compound	melting point (experimental) [°C]
Fe(NO3)2(H2O)6	60.5
LaCl3	861